Measured properties

Task: give the experimental result for LiF (adiabatic, 298 K).
Answer: elastic constant C11 114 GPa

Task: give the experimental result for Hf (P63/mmc, hcp, contains 4.1 mass% Zr, 298 K).
Answer: elastic constant C11 181.1 GPa

Q: What elastic constant C11 has been measured for KAlSi3O8 (feldspar (microcline), monoclinic setting, 298 K)?
A: 66.4 GPa.

Q: What elastic constant C11 has been measured for NaNO2 (orthorhombic)?
A: 30.6 GPa.

Q: What elastic constant C11 has been measured for GaP (F-43m, zincblende, n-type, 1-8e16 cm-3, 300 K)?
A: 141.2 GPa.

Q: What elastic constant C11 has been measured for Ti (hexagonal, 298 K)?
A: 160 GPa.

Task: give the experimental result for BaF2 (Fm-3m, fluorite, 300 K).
Answer: elastic constant C11 89.15 GPa

Task: give the experimental result for ZnTe (F-43m, B3, 295 K).
Answer: elastic constant C11 71.1 GPa

Q: What elastic constant C11 has been measured for V (bcc)?
A: 232 GPa.

Task: give the experimental result for CsBr (180 K).
Answer: elastic constant C11 32.34 GPa

Task: give the experimental result for CdS (P63mc, B4 (α-ZnS type), 300 K).
Answer: elastic constant C11 84.31 GPa

Q: What elastic constant C11 has been measured for SrF2 (4 K)?
A: 128.7 GPa.